{"formula": "H2O (ice, 173 K)", "source": "measured", "thermal conductivity [W/(m K)]": 3.9}